Experimental results

formula, source, Knoop hardness [kgf/mm²]
Mo2C (hexagonal), measured, 1700
B (100 g load), measured, 3340
"GaAs (25 g load, orientation-dependent)", measured, 750
Li2O (cubic), measured, 180
CaMoO4, measured, 250
As2S3 (amorphous), measured, 190
"Mo2C ((2-1-10) face, 100 g load, long diagonal 45 deg to c, as-grown, 298 K)", measured, 1680
"Al2O3 (R-3c, ceramic, corundum, 1493 K)", measured, 230
Y3Al5O12 (garnet), measured, 1370
CaF2 (fluorite), measured, 163
"TiC (Fm-3m, NaCl type, load 0.05 kgf)", measured, 2800
"SiC (100 g load, green silicon carbide, random crystal orientation, 298 K)", measured, 2480
"BN (zincblende, approximate, 300 K)", measured, 6000
Au, measured, 30
ThO2 (100 g load), measured, 640
"TiC (Fm-3m, NaCl type, 100 g load)", measured, 1905